Measured properties

As measured, Cr (bcc, 293 K) is found to have a density of 7.194 g/cm³.
As measured, Gd2O2S (Pr,Ce-doped) is found to have a density of 7.3 g/cm³.
PaO (fcc) was studied experimentally, and its density equals 13.439 g/cm³.
MgCO3(H2O)3 (nesquehonite, calculated density) was studied experimentally, and its density equals 1.837 g/cm³.